Measured properties

Measurements on Cr5Si3 (film, at 1549.8 nm, polycrystalline film) yield a refractive index of 2.679.
By experiment, one obtains for Au (at 700 nm, bulk metal) a refractive index of 0.17.
Measurements on SiC (at 532.1 nm, in the basal plane) yield a refractive index of 2.6689.
Measurements on FeCO3 (at 589 nm, trigonal, in the basal plane) yield a refractive index of 1.87.
Measurements on Nd2O3 (film, visible) yield a refractive index of 2.
Measurements on KAlSi3O8 (at 589 nm, orthoclase, mean of principal indices) yield a refractive index of 1.523.
By experiment, one obtains for FeAsO4(H2O)2 (at 589 nm, scorodite, natural crystal, Tsumeb, middle principal value) a refractive index of 1.796.
By experiment, one obtains for Hg0.805Cd0.195Te (77 K) a refractive index of 3.75.
By experiment, one obtains for PbI2 a refractive index of 2.7.
Measurements on Tl2Zn(SO4)2(H2O)6 (at 589 nm, least principal value) yield a refractive index of 1.5931.
Measurements on Pb5Cu4Cl10(OH)8(H2O)2 (at 589 nm, pseudoboleite, in the basal plane) yield a refractive index of 2.03.
By experiment, one obtains for Ru(NH3)4(NO)(OH)Cl2 (middle principal value) a refractive index of 1.708.
By experiment, one obtains for CaCl2 (at 589 nm, hydrophilite, greatest principal value) a refractive index of 1.613.
By experiment, one obtains for Si (at 1395.1 nm, 299 K) a refractive index of 3.4929.
By experiment, one obtains for (Pt(NH3)4)(Pt(NO2)2Br2) (isomer with NO2 trans to Br, greatest principal value) a refractive index of 1.813.
Measurements on YVO4 (at 632.8 nm, along c) yield a refractive index of 2.2163.
By experiment, one obtains for NaAl3(PO4)2(OH)4 (at 589 nm, brazilianite, middle principal value) a refractive index of 1.61.
By experiment, one obtains for LaF3 (at 546.1 nm, in the basal plane) a refractive index of 1.6058.
By experiment, one obtains for Y3Al5O12 (Ia-3d, garnet, Nd-doped) a refractive index of 1.81.
Measurements on CaAl3(PO4)(SO4)(OH)6 (R-3m, at 589 nm, woodhouseite, in the basal plane) yield a refractive index of 1.636.
By experiment, one obtains for ZnSe (infrared ATR crystal) a refractive index of 2.43.
By experiment, one obtains for BaMgF4 (at 530 nm, along c) a refractive index of 1.473.
By experiment, one obtains for Si (at 633 nm) a refractive index of 3.886.
Measurements on Mg3Si2O5(OH)4 (at 589 nm, serpentine, middle principal value) yield a refractive index of 1.56.
By experiment, one obtains for CaSnSi3O9(H2O)2 (Pnna, at 589 nm, stokesite, least principal value) a refractive index of 1.609.
By experiment, one obtains for Si (infrared window material) a refractive index of 3.45.
By experiment, one obtains for SiO2 (amorphous, film, at 248 nm) a refractive index of 1.51.
By experiment, one obtains for TiO2 (P42/mnm, rutile, visible, along c) a refractive index of 2.9029.
Measurements on KH2PO4 (at 1064 nm, in the basal plane, 298 K) yield a refractive index of 1.4938.
By experiment, one obtains for SrTiO3 (at 560 nm, 293 K) a refractive index of 2.4254.
Measurements on Al(OH)3 (gibbsite, orientation-averaged, visible, relative to air) yield a refractive index of 1.57.
By experiment, one obtains for CaZrO3 (Pnma, at 589 nm, orthorhombic perovskite, greatest principal value) a refractive index of 2.06.